Measured properties

When InAs is measured, the refractive index is 3.2.
Researchers measured BeAl2O4 (Pnma, at 589 nm, chrysoberyl, Cr-doped, greatest principal value) and found that its refractive index is 1.756.
When LiRbB4O7 (at 587.5 nm, least principal value, 298 K) is measured, the refractive index is 1.5129.
Researchers measured LiMnPO4 (Pnma, at 589 nm, lithiophilite, olivine type, natural mineral, greatest principal value) and found that its refractive index is 1.682.
When Ge (at 75472 nm) is measured, the refractive index is 4.0056.
Researchers measured NaF (at 589 nm, villiaumite) and found that its refractive index is 1.327.
Researchers measured LaPO4 (P21/c, at 589 nm, monazite, greatest principal value) and found that its refractive index is 1.84.
Researchers measured Te (at 590 nm, A8, in the basal plane) and found that its refractive index is 2.68.
Researchers measured ZnS (Ag-activated scintillator) and found that its refractive index is 2.37.
When CaSO4(H2O)0.5 (at 589 nm, hemihydrate, greatest principal value) is measured, the refractive index is 1.5836.
Researchers measured Li1.12Na0.05Mg6.52Si7.93O21.91F2.09 (at 589 nm, proto-amphibole, orthorhombic, least principal value) and found that its refractive index is 1.5759.
Researchers measured AgCl (at 589.3 nm, 293 K) and found that its refractive index is 2.09.